When Na5Al3F14 (at 589 nm, chiolite, along c, 298 K) is measured, the refractive index is 1.3.
When CsI (at 420 nm, Na-doped, at emission maximum) is measured, the refractive index is 1.8.
When Na2CO3(H2O)7 (Pbca, at 589 nm, greatest principal value) is measured, the refractive index is 1.4.
Researchers measured LiAl(OH)PO4 (at 589 nm, montebrasite, greatest principal value) and found that its refractive index is 1.6.
When SiO2 (quartz, visible light, in the basal plane) is measured, the refractive index is 1.5.
When Na6Be6Si14O37 (at 589 nm, least principal value) is measured, the refractive index is 1.5.
Researchers measured CaCO3 (at 300 nm, hexagonal, in the basal plane, 298 K) and found that its refractive index is 1.7.
Researchers measured NaAl(SO4)2(H2O)6 (at 589 nm, tamarugite, middle principal value) and found that its refractive index is 1.5.
Researchers measured Na8K3Fe(SO4)6(OH)2(H2O)10 (at 589 nm, ungemachite, along c) and found that its refractive index is 1.4.
When SrSO4 (at 589 nm, orthorhombic) is measured, the refractive index is 1.6.
Researchers measured ZnS (film, infrared, about 2.6 to 12 um) and found that its refractive index is 2.2.
When Al2SiO4F2 (topaz, limpid topaz, listed as ordinary, least principal value) is measured, the refractive index is 1.6.
Researchers measured CsThF5 (at 589 nm, greatest principal value) and found that its refractive index is 1.5.
When Ca2(SO4)2(H2O) (at 589 nm, bassanite, middle principal value) is measured, the refractive index is 1.6.
When Zn4Si2O7(OH)2(H2O) (at 589 nm, hemimorphite, yellow light, least principal value) is measured, the refractive index is 1.6.
When RbH2PO4 (at 500 nm, along c) is measured, the refractive index is 1.5.
When AlO(OH) (amorphous, at 589 nm, IV) is measured, the refractive index is 1.6.
Researchers measured (NH4)2MnF5 (at 620 nm, greatest principal value) and found that its refractive index is 1.5.
When MgFe4(OH)2(SO4)6(H2O)20 (at 589 nm, middle principal value) is measured, the refractive index is 1.5.
Researchers measured Ta2O5 (film, typical value across the near-infrared) and found that its refractive index is 2.1.
When LaO(OH) (at 589 nm, mean index, hydrothermally grown) is measured, the refractive index is 1.8.
Researchers measured ZnSe (at 5000 nm) and found that its refractive index is 2.4.
Researchers measured Ca2B4O4(OH)7Cl(H2O)7 (C2/c, at 589 nm, hydrochlorborite, least principal value) and found that its refractive index is 1.5.
Researchers measured KBrO3 (at 589 nm, rhombohedral, in the basal plane) and found that its refractive index is 1.7.
Researchers measured SrS2O6(H2O)4 (at 589 nm, hexagonal, in the basal plane) and found that its refractive index is 1.5.
When MgCO3(H2O)3 (Pmmm, at 589 nm, nesquehonite, middle principal value) is measured, the refractive index is 1.5.
Researchers measured NaFe9(PO4)6(OH)10(H2O)5 (at 589 nm, kidwellite, greatest principal value) and found that its refractive index is 1.8.
Researchers measured Li(N2H5)SO4 (at 436 nm, along b, 298 K) and found that its refractive index is 1.5.
When CsH2AsO4 (along c) is measured, the refractive index is 1.5.
When Ta2O5 (film, plasma-anodized film) is measured, the refractive index is 2.2.
When NaNO3 (at 589 nm, nitratine, along c) is measured, the refractive index is 1.3.
Researchers measured ZrSiO4 (at 589 nm, zircon, blue and colorless gem, greatest principal value) and found that its refractive index is 2.